Reported measurements

As measured, ThO2 (average over the temperature range, 473 to 1273 K) is found to have a thermal conductivity of 5.76 W/(m K).

As measured, UO2 (cubic) is found to have a thermal conductivity of 10 W/(m K).

As measured, Fe (bcc) is found to have a thermal conductivity of 78.2 W/(m K).

CaF2 (Fm-3m, fluorite, 366.5 K) was studied experimentally, and its thermal conductivity equals 8.4 W/(m K).

Au (fcc, 273 K) was studied experimentally, and its thermal conductivity equals 314.4 W/(m K).

As measured, Mg2Ge (undoped, 298 K) is found to have a thermal conductivity of 13 W/(m K).

MgO (polycrystal, 1000 K) was studied experimentally, and its thermal conductivity equals 9.7 W/(m K).

Al2O3 (polycrystal, 1500 K) was studied experimentally, and its thermal conductivity equals 5.66 W/(m K).